Experimental results

Task: give the experimental result for CuCl (typical value).
Answer: refractive index 1.97

Task: give the experimental result for K2Al12O19 (at 589 nm, β-alumina, in the basal plane).
Answer: refractive index 1.696

Q: What refractive index has been measured for Be3Al2Si6O18 (at 589 nm, beryl, natural gem, least principal value)?
A: 1.57.

Q: What refractive index has been measured for Pb2Al4(CO3)4(OH)8(H2O)3 (Pmma, at 589 nm, dundasite, greatest principal value)?
A: 1.75.